{"formula": "Si (473 K)", "source": "measured", "thermal conductivity [W/(m K)]": 88}
{"formula": "AlN (ceramic, typical recommended value, 373 K)", "source": "measured", "thermal conductivity [W/(m K)]": 140}
{"formula": "Ga2O3 (β, Cr-doped, along [100], 298 K)", "source": "measured", "thermal conductivity [W/(m K)]": 16.2}
{"formula": "Cs (electronic part, phonon-limited, high-temperature value above Debye temperature)", "source": "measured", "thermal conductivity [W/(m K)]": 33}